Laboratory data

Ge (for Cd, 1073 K) by measurement -> diffusion coefficient 3.6e-12 cm²/s